Laboratory data

- LiN3 (298 K): standard entropy (measured) 72 J/(mol K)
- CuS (298 K): standard entropy (measured) 67 J/(mol K)
- SnS2 (hexagonal, 298 K): standard entropy (measured) 87 J/(mol K)
- MoCl5 (298 K): standard entropy (measured) 238 J/(mol K)